{"formula": "NbC (mean value)", "source": "measured", "linear thermal expansion coefficient [10⁻⁶/K]": 7.8}
{"formula": "Y3Al5O12 (Ia-3d, 1 at% Nd-doped, 273 to 523 K)", "source": "measured", "linear thermal expansion coefficient [10⁻⁶/K]": 7.7}
{"formula": "SiO2 (amorphous, fused silica, approximate)", "source": "measured", "linear thermal expansion coefficient [10⁻⁶/K]": 0.5}
{"formula": "AlPO4 (cristobalite, mean linear coefficient, 1273 to 1773 K)", "source": "measured", "linear thermal expansion coefficient [10⁻⁶/K]": -3}